composition & method & melting point [K] \\
\hline
UO2 (ceramic) & experiment & 3072 \\
EuB6 (complex melting behaviour) & experiment & 2933 \\